- Gd2(SO4)3(H2O)8: Curie-Weiss temperature (experimental) 0 K
- Au0.9886Mn0.0114 (annealed spin-glass alloy, Curie-Weiss fit between T0 and 2T0): Curie-Weiss temperature (experimental) 1 K
- GdRhSi3: Curie-Weiss temperature (experimental) -13 K
- Tb: Curie-Weiss temperature (experimental) 238 K
- Fe0.05Co0.95Sb3 (skutterudite, nominal Fe content): Curie-Weiss temperature (experimental) -3.5 K
- (N2H6)2CrCl6: Curie-Weiss temperature (experimental) -74 K
- ErNiSn (Pnma, TiNiSi type): Curie-Weiss temperature (experimental) 6 K
- TiBe2 (fit between 35 and 120 K): Curie-Weiss temperature (experimental) -20 K
- XeMn2F10 (94 to 286 K): Curie-Weiss temperature (experimental) -10 K
- KUF5: Curie-Weiss temperature (experimental) -122 K
- NdRu4As12 (Im-3, filled skutterudite): Curie-Weiss temperature (experimental) -37 K
- HoAl2: Curie-Weiss temperature (experimental) 30 K